Laboratory data

Experiment gives Ni (fcc, 298 K) a Young's modulus of 197 GPa.
Experiments find that Bi (polycrystal, 298 K) has a Young's modulus of 34 GPa.
Experiments find that SiC (chemical vapour deposited) has a Young's modulus of 421 GPa.
Experiments find that Zn (polycrystal) has a Young's modulus of 98 GPa.
Experiments find that Re (close-packed hexagonal, 293 K) has a Young's modulus of 460 GPa.
Experiment gives Al2O3 (ceramic, 99.8% purity) a Young's modulus of 345 GPa.
Experiment gives Cu (polycrystal) a Young's modulus of 114 GPa.
Experiments find that Ti (673 K) has a Young's modulus of 80 GPa.
Experiment gives SiC (polycrystal, dense ultra-high-purity CVD material) a Young's modulus of 490 GPa.
Experiment gives Ti0.978Nb0.022 (polycrystal, water-quenched after 24 h at 900 C, 298 K) a Young's modulus of 108 GPa.
Experiment gives B (β) a Young's modulus of 440 GPa.
Experiment gives Si (Fd-3m, diamond, derived from measured elastic compliances, along [110], 298 K) a Young's modulus of 169 GPa.
Experiment gives CaSO4 (anhydrite) a Young's modulus of 79 GPa.
Experiments find that Nb2AlC (polycrystal) has a Young's modulus of 286 GPa.
Experiment gives C (Fd-3m, film, diamond, conventional microcrystalline film) a Young's modulus of 1040 GPa.
Experiments find that TiN (film, 1.5 um PIRAC coating on Ti alloy, deposited 900 C 2 h) has a Young's modulus of 321 GPa.